When ZnGeP2 (I-42d, chalcopyrite) is measured, the density is 4.17 g/cm³. When MnI2 (given as specific gravity) is measured, the density is 5 g/cm³. When BaBrF (291 K) is measured, the density is 4.96 g/cm³. Researchers measured ZnS (P63mc, wurtzite) and found that its density is 4.102 g/cm³. When MnSiO3 (rhodonite, 298 K) is measured, the density is 3.72 g/cm³. Researchers measured TiCl3 (P3112, hexagonal P3_112) and found that its density is 2.71 g/cm³. Researchers measured ZrB (cubic, theoretical density) and found that its density is 6.7 g/cm³. When Ca2Si is measured, the density is 2.12 g/cm³. When Eu (Im-3m, bcc, 293 K) is measured, the density is 5.22 g/cm³. When KO2 (tetragonal) is measured, the density is 2.16 g/cm³. Researchers measured Al6SnTe10 (trigonal, calculated from X-ray cell) and found that its density is 4.82 g/cm³. Researchers measured K2SO4 (arcanite) and found that its density is 2.662 g/cm³. When TiClO (orthorhombic) is measured, the density is 3.14 g/cm³. Researchers measured SiO2 (amorphous, fused silica, high-grade fused quartz, 99.5% SiO2) and found that its density is 2.2 g/cm³. When Np (β, tetragonal, phase stable at 280-576 C) is measured, the density is 19.36 g/cm³. When BaTi4O9 is measured, the density is 4.6 g/cm³.